Measured properties

formula & method & unit cell \\
\hline
KCrO3F (scheelite type) & experiment & a = 5.46 Å, c = 12.89 Å \\
P0.75As0.25 (black phosphorus type, orthorhombic) & experiment & a = 3.38 Å, b = 10.6 Å, c = 4.42 Å \\
(LaCo)0.03(NaNb)0.97O3 (powder) & experiment & a = 5.512 Å, b = 5.565 Å, c = 15.532 Å \\
CoCl2 & experiment & a = 3.55 Å \\
BaVF5 (P4, BaFeF5 type) & experiment & a = 14.97 Å, c = 15.06 Å \\
MoSi2 (P6222, CrSi2 type (C40), high-temperature) & experiment & c = 6.559 Å \\
Tb3Fe26Cr3 (Nd3(Fe,Ti)29 type) & experiment & a = 10.56 Å, b = 8.49 Å, c = 9.67 Å \\
La1.5Sr0.5Ca0.7Y0.3Cu2O6 (I4/mmm, ceramic, 326 structure, tetragonal, nominal composition, O2-HIP annealed) & experiment & a = 3.823 Å, c = 19.549 Å \\
ZnP2 (black monoclinic, mP24) & experiment & a = 8.85 Å, b = 7.29 Å, c = 7.56 Å \\
AgGaGe5Se12 (orthorhombic) & experiment & b = 23.64 Å \\
Si (boron-doped, 1e14 cm-3) & experiment & a = 5.429 Å \\
Mg3(PO4)2(H2O)22 (polymorph II) & experiment & a = 6.937 Å, b = 6.932 Å, c = 16.132 Å \\
HfS2 (P-3m1, 1T) & experiment & a = 3.63 Å \\
Au12.2In6.3Ca3 (Im-3, 1/1 approximant, Tsai-type) & experiment & a = 15.152 Å \\
Ti9Ni2Ru18B8 (P4/mbm, 298 K) & experiment & a = 17.54 Å, c = 2.97 Å \\
Ti0.858V0.142 (β, bcc, composition given as 15 wt.% V) & experiment & a = 3.24 Å \\